compound, source, formation enthalpy [kcal/mol]
"CuSO4 (anhydrous crystalline, 298 K)", experimental, -184
K2S3O6, experimental, -409.7